Laboratory data

Experiments find that Fe3(PO4)O3 (Fe(III)b site, 66.7% area, for Fe, 4.2 K) has a hyperfine field of 45.27 T.

Experiment gives Ni2MnSb (Fm-3m, L21 full Heusler, for Mn, 4.2 K) a hyperfine field of 28.5 T.

Experiment gives Fe3O4 (magnetite, tetrahedral A site, corrosion deposit, for Fe, 298 K) a hyperfine field of 49.14 T.

Experiment gives Li0.62Ti0.32Fe2.03O4 (Fd-3m, powder, spinel, B site, for Fe, 298 K) a hyperfine field of 49.3 T.

Experiment gives KFeF4 (amorphous, mean of distribution, vapour-deposited, for Fe) a hyperfine field of 52 T.

Experiment gives YFeO3 (powder, perovskite, in milled and annealed mixture with hematite, for Fe, 298 K) a hyperfine field of 50.4 T.

Experiments find that Fe3O4 (Fd-3m, magnetite, tetrahedral Fe site, for Fe, 295 K) has a hyperfine field of 49.1 T.

Experiment gives Fe2O3 (hematite, red pigment in mural fragment, for Fe, 298 K) a hyperfine field of 51.7 T.